Values from experiment

## NaCr2O4 (powder, possibly canted, k = (1,0,1), 1.6 K)
Experimental results
magnetic order: antiferromagnetic

## Dy (spiral antiferromagnetic at higher temperature)
Experimental results
magnetic order: ferromagnetic

## BiFeO3 (R3c, rhombohedral perovskite, canted spins, long-range cycloidal modulation)
Experimental results
magnetic order: antiferromagnetic

## CoV2O4 (Fd-3m, spinel)
Experimental results
magnetic order: ferrimagnetic

## HoMn2 (Fd-3m, C15)
Experimental results
magnetic order: ferrimagnetic

## HoSe (type II, zero field, deduced from magnetization)
Experimental results
magnetic order: antiferromagnetic

## CrSe (hexagonal)
Experimental results
magnetic order: antiferromagnetic

## Mn3Ir (Pm-3m, Cu3Au type, triangular)
Experimental results
magnetic order: antiferromagnetic

## PuP (Fm-3m, NaCl type)
Experimental results
magnetic order: ferromagnetic

## Lu2V2O7
Experimental results
magnetic order: ferromagnetic

## GdIH0.73
Experimental results
magnetic order: antiferromagnetic

## HoNiBC
Experimental results
magnetic order: antiferromagnetic

## Cr (incommensurate spin-density wave)
Experimental results
magnetic order: antiferromagnetic

## CrI3 (hexagonal)
Experimental results
magnetic order: ferromagnetic

## Bi0.6Sr0.4FeO3 (G-type, slightly canted, weak ferromagnetic moment; nanocrystalline)
Experimental results
magnetic order: antiferromagnetic

## Yb3Fe5O12 (garnet, non-collinear)
Experimental results
magnetic order: ferrimagnetic

## Ce3Al (Pm-3m, β, Cu3Au type)
Experimental results
magnetic order: antiferromagnetic

## Fe3GeTe2 (bulk)
Experimental results
magnetic order: ferromagnetic

## CrPt3 (Pm-3m, L1_2, chemically ordered)
Experimental results
magnetic order: ferromagnetic

## Tb1.98Y1.02Fe5O12 (garnet)
Experimental results
magnetic order: ferrimagnetic

## LaFe11.4Al1.6 (Fm-3c, polycrystal, NaZn13 type)
Experimental results
magnetic order: antiferromagnetic

## NaFe3(SO4)2(OH)6 (jarosite, planar 120 degree structure)
Experimental results
magnetic order: antiferromagnetic

## Tb (at very low temperature)
Experimental results
magnetic order: ferromagnetic

## Sr4Fe6O13
Experimental results
magnetic order: antiferromagnetic